- Lu2Mo7O24(H2O)7 (powder): density (experimental) 4.32 g/cm³
- Na2Ta4O11 (R-3c, natrotantite, calculated from X-ray cell): density (experimental) 7.706 g/cm³
- Sn2P2S6 (monoclinic, second modification): density (experimental) 3.57 g/cm³
- MoSi2 (α): density (experimental) 6.27 g/cm³
- TaC (approximate specific gravity, menstruum-grown crystals): density (experimental) 14.2 g/cm³
- H2O (ice, from specific gravity, average value): density (experimental) 0.911 g/cm³
- GeBi8Te13 (trigonal, calculated from lattice parameters): density (experimental) 7.795 g/cm³
- Fe3O4 (Fd-3m, magnetite, specific gravity): density (experimental) 5.18 g/cm³
- NaAl11O17 (β-alumina): density (experimental) 3.32 g/cm³
- BaTiSi3O9 (P-6c2, benitoite): density (experimental) 3.68 g/cm³
- NaNbO3 (Pbcm, orthorhombic): density (experimental) 4.55 g/cm³
- HgIn2S4 (Fd-3m, spinel): density (experimental) 5.815 g/cm³